Reported measurements

YPd2B2C (approximate) | experimental | superconducting temperature 23 K
La0.8Th0.2C1.6 (A2C3 structure, cubic) | experimental | superconducting temperature 14 K
PdBi2 (β) | experimental | superconducting temperature 4.9 K
GdMo6Se8 (zero applied field) | experimental | superconducting temperature 5.8 K
YBa2Cu3O7 (orthorhombic, oxygen content close to 7) | experimental | superconducting temperature 93 K
Ga3Zr | experimental | superconducting temperature 1.4 K
Nb3Sn (Pm-3n, film, A15, disordered film deposited below 600 C, residual resistivity 197 uohm cm) | experimental | superconducting temperature 2.4 K
Li (approximate, ambient pressure) | experimental | superconducting temperature 0.0004 K
Hf0.17Mo0.83C (Fm-3m, B1) | experimental | superconducting temperature 8.7 K
CaKFe4As4 (P4/mmm, 1144 type, approximate typical value) | experimental | superconducting temperature 35 K
Pd17Se15 (Pm-3m, polycrystal, palladseite) | experimental | superconducting temperature 2.2 K
Pd0.55Cu0.45H0.7 (hydrogen introduced by ion implantation) | experimental | superconducting temperature 17 K
Hg (solid, isotopically varied, average atomic mass 203.4 u) | experimental | superconducting temperature 4.1 K
Nb0.67Ta0.33 | experimental | superconducting temperature 6.8 K
Nb3Sn (approximate value) | experimental | superconducting temperature 18 K
Tl0.5Pb0.5Sr2Ca2Cu3O9 (tetragonal) | experimental | superconducting temperature 122 K